Reported measurements

[measured] B (R-3m, β-rhombohedral, DC): static permittivity = 14
[measured] Sr0.2La0.8Ti0.2Al0.8O3 (at microwave frequencies): static permittivity = 26.7
[measured] BaTiO3 (at 100 kHz, in the basal plane, 298 K): static permittivity = 2000
[measured] C (Fd-3m, film, diamond, synthetic CVD film): static permittivity = 5.7
[measured] ZnS: static permittivity = 8.6
[measured] Ta2O5 (bulk, approximate): static permittivity = 35
[measured] BN (298 K): static permittivity = 4.1
[measured] PbZr0.9Ti0.1O3 (film, epitaxial sputtered film on Pt/sapphire, along [111]): static permittivity = 350
[measured] (Pb0.40Ca0.60)(Ca0.33Nb0.67)O3 (ceramic, perovskite, at microwave frequencies, over 94% dense): static permittivity = 55.75
[measured] Mg4Nb1.9375V0.0625O9 (ceramic, microwave frequency, sintered at 1025 C): static permittivity = 11.6
[measured] NH4H2PO4 (along c, 298 K): static permittivity = 15.5
[measured] BaTiO3 (ceramic, 0.1 wt% Yb additive, at 1 kHz, 300 K): static permittivity = 1070